Reported measurements

C (film, graphite, highly oriented film from 45 um polymer, 3200 C, in the basal plane, 77 K) | measured | resistivity 37 μΩ cm
V2O3 (film, static conductivity, approximate, 210 nm film on c-cut sapphire, 298 K) | measured | resistivity 1000 μΩ cm
Cu0.9047Pd0.0953 (300 K) | measured | resistivity 9.66 μΩ cm
PtSi (film, thin film, annealed at 700 °C) | measured | resistivity 30 μΩ cm
Pb (298 K) | measured | resistivity 20.6 μΩ cm
Ni (polycrystal, 500 K) | measured | resistivity 17.7 μΩ cm
Pd81Au4Si15 (amorphous, metallic glass, 300 K) | measured | resistivity 90 μΩ cm
W (1700 K) | measured | resistivity 46.78 μΩ cm
Sb (293 K) | measured | resistivity 41.7 μΩ cm
Rh | measured | resistivity 4.511 μΩ cm
TaSi2 (P6222, C40) | measured | resistivity 46 μΩ cm
VC0.88 | measured | resistivity 69 μΩ cm
Sr (electrical conductivity) | measured | resistivity 13 μΩ cm
In (A6, 298 K) | measured | resistivity 9 μΩ cm
Fe (commercial ingot 99.95 wt% Fe, 298 K) | measured | resistivity 10 μΩ cm
Ag0.597Pd0.403 (273 K) | measured | resistivity 20.9 μΩ cm
W (cubic, purest metal, from measured resistivity-temperature coefficient product, 273 K) | measured | resistivity 4.9 μΩ cm
Cu (Fm-3m, fcc, 99.95% pure, 293 K) | measured | resistivity 1.69 μΩ cm
Al (bulk value, 298 K) | measured | resistivity 2.74 μΩ cm
Fe0.156Ni0.844 (15 wt% Fe, 300 K) | measured | resistivity 14.2 μΩ cm
Cu (bulk, 298 K) | measured | resistivity 1.69 μΩ cm
Sb (trigonal, along c, 273 K) | measured | resistivity 31.8 μΩ cm
Ti0.9799Mn0.0201 (P63/mmc, polycrystal, hcp, arc-melted, no heat treatment, 273 K) | measured | resistivity 54.1 μΩ cm
Yb (295 K) | measured | resistivity 26.3 μΩ cm
Ag (673 K) | measured | resistivity 3.77 μΩ cm
Li (293 K) | measured | resistivity 9.3 μΩ cm
Be (293 K) | measured | resistivity 3.56 μΩ cm
Ag0.899Pd0.101 (400 K) | measured | resistivity 6.59 μΩ cm
Li0.9979Mg0.0021 (295 K) | measured | resistivity 9.78 μΩ cm
Ag (293 K) | measured | resistivity 1.626 μΩ cm
Au (electrical conductivity) | measured | resistivity 2.3 μΩ cm
Cu (373 K) | measured | resistivity 2 μΩ cm